Laboratory data

As measured, Ca4MgAl4(PO4)6(OH)4(H2O)12 (C2, montgomeryite, measured specific gravity) is found to have a density of 2.53 g/cm³. As measured, NaMgF3 (perovskite, 298 K) is found to have a density of 3.058 g/cm³. Cu0.54Ni0.46 was studied experimentally, and its density equals 8.9 g/cm³. As measured, ThO2 (cubic, theoretical (fully dense)) is found to have a density of 10 g/cm³. Na2S(H2O)9 (tetragonal) was studied experimentally, and its density equals 1.43 g/cm³. ZnS (CVD material) was studied experimentally, and its density equals 4.08 g/cm³. Al6(PO4)5(OH)3(H2O)23 (vashegyite, calculated from cell) was studied experimentally, and its density equals 2.005 g/cm³. As measured, NaMn2(Si3BO9)(OH)2(H2O)2 (P-1, nolzeite, calculated from cell and empirical composition) is found to have a density of 2.79 g/cm³.